Values from experiment

By experiment, one obtains for EuOs4As12 (Im-3, filled skutterudite, at 1 T, 2 K) a saturation moment per atom of 0.31 μB.

Measurements on SmFe10Mo2 (I4/mmm, ThMn12 type, 4.2 K) yield a saturation moment per atom of 1.2 μB.

By experiment, one obtains for Fe0.803Al0.197 a saturation moment per atom of 1.7 μB.

Measurements on MnSb (P63/mmc, NiAs type) yield a saturation moment per atom of 1.8 μB.